Laboratory data

| formula | unit cell, experimental |
|---|---|
| Dy2Fe17C2.5 (P63/mmc, Th2Ni17 type, C content approximate, 298 K) | a = 8.65 Å, c = 8.4 Å |
| CdVO3 (orthorhombic, Pnma setting) | a = 14.301 Å, b = 3.598 Å, c = 5.204 Å |
| Sr2MnO3.5 (300 K) | a = 6.852 Å, b = 10.813 Å, c = 10.807 Å |
| Cs3C60 (Pm-3n, A15) | a = 11.783 Å |
| PdSn (B31) | a = 6.13 Å, b = 3.87 Å, c = 6.32 Å |
| Mo2C (hcp) | a = 3.002 Å, c = 4.724 Å |
| Mn2O3 (ζ, triclinic, non-standard F-1 setting, metastable high-pressure phase) | a = 14.698 Å, b = 14.648 Å, c = 14.671 Å |
| Cu2FeGeSe4 (tetragonal) | c = 11.072 Å |